composition	standard entropy (lab-measured) [cal/(mol K)]
NaAlSi2O6 (dehydrated analcite, 298 K)	41.9
Na3P3O9 (298 K)	68.47
UO2SO4(H2O)3 (298 K)	63
W (body-centered cubic)	8.04
La2O3 (298 K)	30.4
Pr (Solid I, 298 K)	17.45
Na2SO4(H2O)10 (P21/c, mirabilite, 298.15 K)	141.46
Be3N2 (α, cubic, 298 K)	8.16
Cr3Si (298 K)	20.6
CaHPO4 (298.15 K)	26.62
Fe2SiO4 (Pnma, fayalite, 298 K)	35.4
FeSi (298 K)	11